[experimental] Ti (polycrystal, β, lower-energy term of two, for V, 1173 to 1818 K): diffusion prefactor D0 = 0.00031 cm²/s
[experimental] NaF (for F): diffusion prefactor D0 = 41000 cm²/s
[experimental] Ag (approximate value, for Ag): diffusion prefactor D0 = 0.12 cm²/s
[experimental] Zn (for In, in the basal plane, 544 to 686 K): diffusion prefactor D0 = 0.11 cm²/s
[experimental] NaAlSi3O8 (plagioclase, in air, for Rb, along perpendicular to [010]): diffusion prefactor D0 = 0.0158 cm²/s
[experimental] Ag (self-diffusion, 105Ag tracer, for Ag, 998 to 1223 K): diffusion prefactor D0 = 0.895 cm²/s
[experimental] Ni (for Ni): diffusion prefactor D0 = 2.5 cm²/s
[experimental] Si (for Na, 1103 to 1473 K): diffusion prefactor D0 = 0.00165 cm²/s